Measured properties

Task: give the experimental result for Si (donor, interstitial site, for interstitial Fe).
Answer: defect level above the valence band 0.38 eV